Laboratory data

Mo (3d5/2, for Mo) by measurement -> core-level binding energy 227.8 eV
Yb (3p1/2, for Yb) by measurement -> core-level binding energy 2173 eV
V (L3 (2p3/2), relative to Fermi level, for V) by measurement -> core-level binding energy 512.6 eV
La (3p3/2, for La) by measurement -> core-level binding energy 1125 eV
Sr0.86Ce0.14FeO3 (powder, perovskite, Sr 3d5/2, lattice component, oxygen-deficient (3-delta), for Sr) by measurement -> core-level binding energy 132.5 eV
Cr2O3 (3s, oxide on oxidized Cr metal, for Cr) by measurement -> core-level binding energy 78.2 eV
Au (film, 4f5/2, for Au) by measurement -> core-level binding energy 87.3 eV
In(OH)3 (3d5/2, for In) by measurement -> core-level binding energy 445.8 eV
Te (4d3/2, relative to valence band top, for Te) by measurement -> core-level binding energy 41.95 eV
NaI (4d3/2, relative to conduction band bottom, for I) by measurement -> core-level binding energy 52.3 eV
As (3d5/2, for As) by measurement -> core-level binding energy 41.5 eV
Sb (3d5/2, metallic Sb, for Sb) by measurement -> core-level binding energy 528.1 eV
Ni2O3 (Ni 2p3/2, for Ni) by measurement -> core-level binding energy 856.9 eV
Sc (3s, apparently relative to vacuum level, for Sc) by measurement -> core-level binding energy 54.64 eV
K2NaPdF6 (1s, lower of two lines, for F) by measurement -> core-level binding energy 684.6 eV
Ce (4d5/2, for Ce) by measurement -> core-level binding energy 108 eV
ZrO2 (film, O 1s, lattice oxygen component, nanocrystalline film, unirradiated and Ar-ion irradiated, for O) by measurement -> core-level binding energy 529.4 eV
In2O3 (film, 4d, relative to pseudo-Fermi edge, for In) by measurement -> core-level binding energy 18 eV
BiOBr (powder, 4f7/2, nanosheet powder, for Bi, 298 K) by measurement -> core-level binding energy 159.32 eV
Al (L2,3 (2p), for Al) by measurement -> core-level binding energy 73.1 eV
YF3 (3d5/2, for Y) by measurement -> core-level binding energy 159.7 eV
Ca5(PO4)3OH (hydroxyapatite, Ca 2p, for Ca) by measurement -> core-level binding energy 347.1 eV
AuAl2 (N7 (4f7/2) level, for Au) by measurement -> core-level binding energy 84.6 eV
Sn (3p1/2, for Sn) by measurement -> core-level binding energy 756.4 eV